composition	density (measured) [g/cm³]
Cu2As2O7 (monoclinic)	4.67
Ca3Fe2(SiO4)3 (andradite, listed as specific gravity)	3.8
Cu2S (chalcocite, average for natural mineral samples)	5.65
As (amorphous, black (β), 293 K)	4.7
Ta2Si (tetragonal, X-ray density)	13.54
NH4ClO3 (solid)	1.93
ThGe2 (Cmcm, ZrSi2 type)	8.64
Pb3O4 (minium, tetragonal)	8.926
Pr (293 K)	6.769
ErMn2O5 (Pbam)	6.81
FeCO3 (siderite, printed as specific gravity of mineral)	3.9
Pb (Fm-3m, calculated from unit cell, 293 K)	11.339